{"formula": "Si3N4 (amorphous, film, LPCVD, 0.8 um film on Si, nanoindentation, 298 K)", "source": "measured", "Young's modulus [GPa]": 283}
{"formula": "Rh (Fm-3m, fcc)", "source": "measured", "Young's modulus [GPa]": 379}
{"formula": "Bi", "source": "measured", "Young's modulus [GPa]": 31}
{"formula": "As2Se3 (amorphous)", "source": "measured", "Young's modulus [GPa]": 20}
{"formula": "C (polycrystal, graphite, ca. 5% porosity)", "source": "measured", "Young's modulus [GPa]": 9}
{"formula": "C (graphite)", "source": "measured", "Young's modulus [GPa]": 8.3}
{"formula": "BaF2 (Hill average of single-crystal elastic constants, 295 K)", "source": "measured", "Young's modulus [GPa]": 66}
{"formula": "Al2O3 (R-3c, sapphire, along a)", "source": "measured", "Young's modulus [GPa]": 430}
{"formula": "Zn (polycrystal, textured sheet rolled to 0.65 mm, along rolling direction)", "source": "measured", "Young's modulus [GPa]": 90}
{"formula": "Al2O3 (α, commercial continuous fibre, >99 wt% Al2O3)", "source": "measured", "Young's modulus [GPa]": 373}
{"formula": "SiC (ceramic, engineering ceramic, density 3.10 g/cm3, 293 K)", "source": "measured", "Young's modulus [GPa]": 393}
{"formula": "Mn (294 K)", "source": "measured", "Young's modulus [GPa]": 175}
{"formula": "Ta4AlC3 (β, 413 MAX phase)", "source": "measured", "Young's modulus [GPa]": 324}
{"formula": "Pd (Fm-3m, fcc)", "source": "measured", "Young's modulus [GPa]": 128}
{"formula": "Si3N4 (ceramic, sintered with oxide additives)", "source": "measured", "Young's modulus [GPa]": 300}
{"formula": "Fe0.938Si0.062 (3.2 wt% Si, along [111], 298 K)", "source": "measured", "Young's modulus [GPa]": 295}
{"formula": "SiO2 (quartz, along c)", "source": "measured", "Young's modulus [GPa]": 97}
{"formula": "Y3Al5O12 (garnet, Nd-doped, about 1%)", "source": "measured", "Young's modulus [GPa]": 280}
{"formula": "Au (approximate value)", "source": "measured", "Young's modulus [GPa]": 80}
{"formula": "LiYF4 (tetragonal)", "source": "measured", "Young's modulus [GPa]": 76}
{"formula": "Ti (polycrystal, isostatically pressed and sintered powder, 95-98% dense, 473 K)", "source": "measured", "Young's modulus [GPa]": 93}
{"formula": "Be2C (ceramic, sintered)", "source": "measured", "Young's modulus [GPa]": 340}
{"formula": "SiC (ceramic, dense grade, about 5% porosity)", "source": "measured", "Young's modulus [GPa]": 470}
{"formula": "Al2O3 (R-3c, ceramic, corundum, 99.9% pure, 15-45 um grains)", "source": "measured", "Young's modulus [GPa]": 393}